Values from experiment

| compound | elastic constant C11 [GPa], experimental |
|---|---|
| MgF2 (tetragonal, 298 K) | 137 |
| GaN (P63mc, wurtzite, bulk) | 390 |
| LiCl (Fm-3m, rock-salt, 298 K) | 49.4 |
| Te (trigonal) | 32.7 |
| Ni0.50Mn0.284Ga0.216 (5M martensite, pseudo-tetragonal) | 179 |
| PbS (galena, 298 K) | 113.9 |
| U (α, adiabatic, 298 K) | 214.74 |
| Au (isothermal, 293 K) | 186.3 |